Reported measurements

compound, source, Curie temperature [K]
CoFe2O4 (slowly cooled), experimental, 798